{"formula": "Si (at zone centre, Γ25' to Γ15)", "source": "measured", "smallest direct gap [eV]": 3.4}
{"formula": "SnS (approximate value)", "source": "measured", "smallest direct gap [eV]": 1.3}
{"formula": "GaS (hexagonal)", "source": "measured", "smallest direct gap [eV]": 3.05}
{"formula": "C (Fd-3m, diamond, approximate, at zone centre)", "source": "measured", "smallest direct gap [eV]": 7.3}
{"formula": "Fe2O3 (R-3c, film, hematite, pyrolysis film, optical absorption)", "source": "measured", "smallest direct gap [eV]": 2.15}
{"formula": "AlAs (Γ valley, 300 K)", "source": "measured", "smallest direct gap [eV]": 3.0}
{"formula": "TiO2 (I41/amd, anatase)", "source": "measured", "smallest direct gap [eV]": 3.5}
{"formula": "CdSiP2 (I-42d, chalcopyrite, electroreflectance, 300 K)", "source": "measured", "smallest direct gap [eV]": 2.75}
{"formula": "FeSi2 (β, optical measurements, 77 K)", "source": "measured", "smallest direct gap [eV]": 0.87}
{"formula": "Cu2ZnSiS4 (Pmn21, wurtz-stannite, 300 K)", "source": "measured", "smallest direct gap [eV]": 3.32}
{"formula": "In2Se3 (β, optical absorption, in the basal plane, 300 K)", "source": "measured", "smallest direct gap [eV]": 1.16}
{"formula": "Cu2S (film, γ, transmission and reflection, 300 K)", "source": "measured", "smallest direct gap [eV]": 1.7}